{"formula": "Li2B4O7", "source": "measured", "unit cell": "c = 10.26 Å"}
{"formula": "La3InS6 (La3InS6 type)", "source": "measured", "unit cell": "c = 4.079 Å"}
{"formula": "Ce (Fm-3m, fcc, less dense phase stable near room temperature)", "source": "measured", "unit cell": "a = 5.16 Å"}
{"formula": "La0.95Mn0.95O3 (film, cubic perovskite, epitaxial film on SrTiO3(100), composition approximate)", "source": "measured", "unit cell": "a = 3.88 Å"}
{"formula": "Pd3U0.92S4 (Pm-3n, Pt-bronze type)", "source": "measured", "unit cell": "a = 6.639 Å"}
{"formula": "WAl4 (ε, monoclinic)", "source": "measured", "unit cell": "a = 5.272 Å, b = 17.771 Å, c = 5.218 Å"}
{"formula": "Sr3MgNb2O9 (ceramic, hexagonal perovskite, 298 K)", "source": "measured", "unit cell": "a = 5.638 Å, c = 6.92 Å"}
{"formula": "GaN (P63mc, wurtzite)", "source": "measured", "unit cell": "a = 3.188 Å, c = 5.184 Å"}
{"formula": "Pb(Zr0.3478Ti0.3922Ni0.052Zn0.0347Nb0.1733)O3 (ceramic, tetragonal perovskite, 130 nm grains, 99% dense, 298 K)", "source": "measured", "unit cell": "a = 4.047 Å, c = 4.053 Å"}
{"formula": "ZrO2 (ceramic, monoclinic (baddeleyite), 298 K)", "source": "measured", "unit cell": "a = 5.145 Å, b = 5.209 Å, c = 5.312 Å"}
{"formula": "La0.8Ca0.2Cr0.87Co0.1Cu0.03O3 (powder, orthorhombic perovskite)", "source": "measured", "unit cell": "a = 5.484 Å, b = 7.769 Å, c = 5.511 Å"}
{"formula": "K5Nd(MoO4)4", "source": "measured", "unit cell": "a = 5.96 Å, c = 20.49 Å"}